Measured properties

Bi0.5Pb0.5Gd0.1Fe0.4Ti0.5O3 (ceramic, tetragonal perovskite, at 10 kHz, 298 K) | experimental | static permittivity 248.92
S (at 100 Hz to 1 kHz, along c, 298 K) | experimental | static permittivity 4.44
PbNb2O6 (ceramic, poled ceramic, along poling axis (eps33)) | experimental | static permittivity 225
La0.5Na0.5TiO3 (ceramic, at microwave frequency) | experimental | static permittivity 122
SnO2 (P42/mnm, rutile, along c, 298 K) | experimental | static permittivity 9.4
BaBi2Ta2O9 (film, orthorhombic layered perovskite, 5% excess Bi, annealed at 700 C) | experimental | static permittivity 94.9
BeO (ceramic, at 1 MHz, 97% dense) | experimental | static permittivity 7.2
SrLaGaO4 (ceramic, microwave frequency) | experimental | static permittivity 20.3
HfO2 (gate dielectric) | experimental | static permittivity 25
Ho2O3 (gate dielectric) | experimental | static permittivity 12
Mg0.45Cr0.4Fe0.7O2.1 (microwave; nominal composition 45MgO-20Cr2O3-35Fe2O3 mol%) | experimental | static permittivity 9.6